Values from experiment

Ni (extrapolated to 0 K) was studied experimentally, and its cohesive energy equals 4.4 eV per atom.
Sn (298 K) was studied experimentally, and its cohesive energy equals 3.1 eV per atom.
Zr (α (hcp)) was studied experimentally, and its cohesive energy equals 6.2 eV per atom.
C (Fd-3m, diamond, bulk 3D crystal) was studied experimentally, and its cohesive energy equals 7.4 eV per atom.
As measured, Tl (0 K) is found to have a cohesive energy of 1.9 eV per atom.
As measured, ZrC (cubic, atomization energy from thermochemical data at 298 K, 298 K) is found to have a cohesive energy of 7.9 eV per atom.
As measured, PuO2 (cubic, atomization enthalpy at 298 K, 298 K) is found to have a cohesive energy of 6.6 eV per atom.
Ca (Fm-3m, fcc) was studied experimentally, and its cohesive energy equals 1.8 eV per atom.
Ta (heat of sublimation to atoms) was studied experimentally, and its cohesive energy equals 8.1 eV per atom.
As measured, Cl (solid) is found to have a cohesive energy of 1.4 eV per atom.
As measured, Fe (heat of sublimation) is found to have a cohesive energy of 4.1 eV per atom.
As measured, Si (diamond structure) is found to have a cohesive energy of 4.6 eV per atom.
As measured, Au (heat of sublimation) is found to have a cohesive energy of 3.9 eV per atom.
As measured, Sm is found to have a cohesive energy of 2.1 eV per atom.
As measured, TiC (cubic, atomization energy from thermochemical data at 298 K, 298 K) is found to have a cohesive energy of 7.1 eV per atom.
Tl2Te was studied experimentally, and its cohesive energy equals 2.2 eV per atom.